Experimental results

As measured, NH4BrO3 (solid, 293 K) is found to have a density of 2.7 g/cm³.

As measured, ICl (273 K) is found to have a density of 3.86 g/cm³.

SiC (β, whisker) was studied experimentally, and its density equals 3.21 g/cm³.

As measured, BaCu3(VO4)2(OH)2 (vesignieite, observed specific gravity) is found to have a density of 4.604 g/cm³.

As measured, DyP is found to have a density of 7.107 g/cm³.

Pd2B (orthorhombic, theoretical density) was studied experimentally, and its density equals 9.93 g/cm³.

As measured, Ni2B is found to have a density of 8.03 g/cm³.

As measured, CuDy3SnS7 (hexagonal, calculated from X-ray cell) is found to have a density of 5.9 g/cm³.

Li3AuO3 (P42/mnm, powder) was studied experimentally, and its density equals 5.93 g/cm³.

As measured, NiO (Fm-3m, halite) is found to have a density of 6.85 g/cm³.

As measured, CuO (tenorite, mineral specific gravity) is found to have a density of 6.5 g/cm³.

MgO (240 K) was studied experimentally, and its density equals 3.5824 g/cm³.

Al2O3 (ceramic, 99.9% alumina, commercial grade) was studied experimentally, and its density equals 3.96 g/cm³.

As measured, BeCl2 (specific gravity) is found to have a density of 1.9 g/cm³.

As measured, Co3S4 (Fd-3m, spinel) is found to have a density of 4.86 g/cm³.

As measured, Mn2P2O7 is found to have a density of 3.71 g/cm³.

Pu (β, body-centred monoclinic, 423 K) was studied experimentally, and its density equals 17.77 g/cm³.

Pb4Fe(AsO3)2Cl4(H2O)2 (P-1, nealite, calculated from X-ray cell) was studied experimentally, and its density equals 5.89 g/cm³.

C (graphite, specific gravity) was studied experimentally, and its density equals 2.3 g/cm³.

RbIO3 (305 K) was studied experimentally, and its density equals 4.471 g/cm³.

TiO (crystal contains vacancies, below X-ray density) was studied experimentally, and its density equals 4.92 g/cm³.

CuFe6(PO4)4(OH)8(H2O)4 (P-1, chalcosiderite) was studied experimentally, and its density equals 3.22 g/cm³.

As measured, CuSO4(H2O)5 (specific gravity at 60/60 F) is found to have a density of 2.286 g/cm³.

ZnWO4 (P2/c, wolframite, 298 K) was studied experimentally, and its density equals 7.872 g/cm³.

PuS (face-centered cubic) was studied experimentally, and its density equals 10.6 g/cm³.

As2O3 (P21/c, claudetite, calculated from X-ray cell) was studied experimentally, and its density equals 4.185 g/cm³.

As measured, CaF2 (fluorite, average for natural mineral samples) is found to have a density of 3.14 g/cm³.

As measured, NiAl (Pm-3m, B2) is found to have a density of 5.86 g/cm³.

K2Hg3Ge2Se8 (orthorhombic, from X-ray cell) was studied experimentally, and its density equals 5.659 g/cm³.

Mn4Be3(SiO4)3S (helvine, calculated from X-ray cell) was studied experimentally, and its density equals 3.23 g/cm³.

As measured, UB4 (tetragonal) is found to have a density of 9.3 g/cm³.

As measured, MnS2 (hauerite) is found to have a density of 3.4816 g/cm³.